Laboratory data

[measured] TlPbAs3S6 (edenharterite): unit cell = c = 5.84 Å
[measured] LiZnRhF6 (P42/mnm, trirutile): unit cell = a = 4.66 Å, c = 9.23 Å
[measured] MgF2 (P42/mnm): unit cell = c = 3.04 Å
[measured] Ni3Sn (P63/mmc, LT, Mg3Cd type): unit cell = c = 4.25 Å
[measured] Zn3Ti (Pm-3m, L1_2 (AuCu3 type)): unit cell = a = 3.96 Å
[measured] Be2Nb3 (P4/mbm, D5a): unit cell = a = 6.49 Å, c = 3.35 Å
[measured] Pb2Bi2Se5 (P-3m1, Pb2Bi2Se5 type): unit cell = a = 4.22 Å, c = 16.42 Å
[measured] LiMoO2: unit cell = a = 2.87 Å, c = 15.47 Å
[measured] Ni3Pt (cP4): unit cell = a = 3.67 Å
[measured] Zr0.3Ce0.7O2 (cubic, hydrothermally treated at 1400 C): unit cell = a = 5.34 Å
[measured] CeCu1.5In1.5 (P4/nmm, CaBe2Ge2 type): unit cell = a = 4.25 Å, c = 10.55 Å
[measured] SrFeO3 (perovskite): unit cell = a = 3.87 Å
[measured] Mn75Ga25 (I4/mmm, film, D0_22, epitaxial on Pt-buffered MgO(001), along c): unit cell = c = 7.2 Å
[measured] Sm (R-3m, rhombohedral, Sm type, hexagonal axes): unit cell = a = 3.62 Å, c = 26.25 Å
[measured] FeSbS (E0_7 type): unit cell = a = 10 Å, b = 5.9 Å, c = 6.7 Å
[measured] WB (β, TaB type): unit cell = a = 3.19 Å, b = 8.46 Å, c = 3.07 Å
[measured] K3Mn2F7 (tetragonal): unit cell = a = 4.19 Å, c = 21.66 Å
[measured] K3CO3F (R-3c): unit cell = a = 7.42 Å, c = 16.39 Å
[measured] Nb3Ga (Pm-3n, A15): unit cell = a = 5.17 Å
[measured] Mg5Ga2 (orthorhombic D8g): unit cell = a = 13.72 Å, b = 7.02 Å, c = 6.02 Å
[measured] TiSi2 (TiSi2 type): unit cell = a = 8.25 Å, b = 4.78 Å, c = 8.54 Å
[measured] Sc (hexagonal): unit cell = a = 3.31 Å, c = 5.26 Å
[measured] BaNa4(P3O9)2 (triclinic cell): unit cell = a = 7.31 Å, b = 8.24 Å, c = 7.87 Å
[measured] La0.7Ca0.3MnO3 (pseudocubic cell, unstrained value): unit cell = a = 3.87 Å
[measured] Ba6La2Co4O15 (P63mc): unit cell = a = 11.81 Å, c = 7 Å
[measured] K3Cs6Sb(AlSb3) (hexagonal): unit cell = a = 11.02 Å, c = 11.59 Å
[measured] NiFeAlO4 (Fd-3m, spinel): unit cell = a = 8.2 Å
[measured] Ti3Ga (P63/mmc, D0_19 (Ni3Sn type)): unit cell = a = 5.76 Å
[measured] MnO (Fm-3m, NaCl structure, chemical cell, not the doubled magnetic cell, 80 K): unit cell = a = 4.43 Å
[measured] AgLa3SnSe7 (hexagonal): unit cell = a = 10.8 Å, c = 6.25 Å
[measured] Al2Si2O5(OH)4 (kaolinite, 298 K): unit cell = a = 5.16 Å, b = 8.95 Å
[measured] CuFeS2 (I-42d, chalcopyrite): unit cell = a = 5.28 Å, c = 10.43 Å